formula	unit cell (measured)
Na2Al2Si3O10(H2O)2 (natrolite)	a = 18.35 Å, b = 18.7 Å, c = 6.61 Å
Cs2MnCl4 (I4/mmm, powder, α, K2NiF4 type, along c)	c = 16.93 Å
YI3 (R-3, trigonal)	a = 7.5 Å, c = 20.81 Å
Rh3Th7 (P63mc, D102)	a = 10.03 Å, c = 6.29 Å